## ZnO (film, type-II, n-ZnO/p-ZnTe heterojunction, with ZnTe, ZnTe's edge is higher)
Measured results
size of the conduction band offset: 1.8 eV

## In0.53Ga0.47As (with In0.52Al0.48As, In0.52Al0.48As's edge is higher)
Measured results
size of the conduction band offset: 0.51 eV

## HfO2 (film, ALD film, with Ge, HfO2's edge is higher)
Measured results
size of the conduction band offset: 2 eV

## Si (oxide grown on silicon, with SiO2, SiO2's edge is higher)
Measured results
size of the conduction band offset: 3.23 eV

## MgO (film, with AlN, MgO's edge is higher)
Measured results
size of the conduction band offset: 1.5 eV

## SiO2 (amorphous, film, 8 nm thermal or radical oxide on p-type Si(100), poly-Si gate, with Si)
Measured results
size of the conduction band offset: 3.5 eV

## SrTiO3 (film, MBE film, with GaN, GaN's edge is higher)
Measured results
size of the conduction band offset: 0.2 eV

## Ge (n-n heterojunction, Ge grown on cleaved Si, with Si, Si's edge is higher, 298 K)
Measured results
size of the conduction band offset: 0.15 eV

## Lu2O3 (film, ALD oxide, with GaAs, Lu2O3's edge is higher)
Measured results
size of the conduction band offset: 2.1 eV

## GaN (approximate, Ar pre-treated GaN, annealed at 400 C, from thermionic barrier at 1 V, with Al2O3, Al2O3's edge is higher)
Measured results
size of the conduction band offset: 2.5 eV

## In0.52Al0.48As (with In0.53Ga0.47As, In0.52Al0.48As's edge is higher, 298 K)
Measured results
size of the conduction band offset: 0.5 eV

## CdS (amorphous Ge on cleaved CdS, with Ge)
Measured results
size of the conduction band offset: 0 eV

## Si3N4 (amorphous, film, both layers hydrogenated amorphous, approximate, with Si)
Measured results
size of the conduction band offset: 2.2 eV

## Al2O3 (film, CVD Al2O3, with GaN)
Measured results
size of the conduction band offset: 2.7 eV

## Al0.3Ga0.7As (with GaAs)
Measured results
size of the conduction band offset: 0.24 eV

## SiO2 (amorphous, film, with Si3N4)
Measured results
size of the conduction band offset: 1.1 eV